[experimental] TiFe1.33Sb (polycrystal): Young's modulus = 194.4 GPa
[experimental] Al2O3 (ceramic, sintered): Young's modulus = 325 GPa
[experimental] Cu (along [100]): Young's modulus = 67.1 GPa
[experimental] NbB2 (298 K): Young's modulus = 637 GPa